Values from experiment

| formula | unit cell, measured |
|---|---|
| LaSrAlO4 (tetragonal) | a = 3.755 Å, c = 12.6 Å |
| TlBa2Ca2Cu3O9 (Tl-1223) | c = 15.92 Å |
| AgInS2 (orthorhombic, pseudowurtzite, quenched from slightly below melting point, 298 K) | a = 7 Å, b = 8.28 Å, c = 6.7 Å |
| SmAu0.75Ga3.25 (I4/mmm, Al4Ba type) | a = 4.259 Å, c = 10.598 Å |
| RbTa3O8 (orthorhombic) | a = 13.07 Å, b = 7.26 Å, c = 3.85 Å |
| GaPr2 (Co2Si type) | a = 6.69 Å, b = 5.188 Å, c = 9.714 Å |
| I (orthorhombic) | b = 4.786 Å, c = 9.791 Å |
| RbMoF7 (cubic) | a = 10.25 Å |
| CsLa(SO4)2 (triclinic) | a = 7.944 Å, b = 9.532 Å, c = 5.359 Å |
| Fe2O3 (maghemite) | a = 8.34 Å |
| Ni75Al15Fe10 (Pm-3m, polycrystal, L12, annealed at 770 K, not fully ordered) | a = 3.561 Å |
| BaFe12O19 (P63/mmc) | c = 23.18 Å |
| YPdTl (P-62m, Fe2P type) | a = 7.748 Å, c = 3.751 Å |
| UAl4 (oI20) | a = 4.41 Å, b = 6.27 Å, c = 13.71 Å |
| Ni2Si (orthorhombic) | a = 7.03 Å, b = 4.94 Å, c = 3.72 Å |
| ThRh3 (Pm-3m, Cu3Au type) | a = 4.139 Å |
| Pr8(SiO4)6 (P63/m, apatite) | a = 9.613 Å, c = 7.068 Å |
| Ni3Sb4O6F6 (I-43m, cubic) | a = 8.078 Å |
| NiO (fcc, cubic phase above 210 C) | a = 4.195 Å |
| Ni0.622P0.005Sn0.373 (P63/mmc, Ni3Sn2 HT, InNi2 type, composition from microprobe) | a = 4.135 Å, c = 5.207 Å |
| Tl3AsSe3 | a = 9.8 Å, c = 7.08 Å |
| USi3 (cubic) | a = 4.03 Å |
| Er3NiGe2 (La3NiGe2 type) | a = 11.18 Å, b = 4.131 Å, c = 11.124 Å |
| Ca0.2La0.53TiO3 | a = 5.47 Å, b = 5.47 Å, c = 7.75 Å |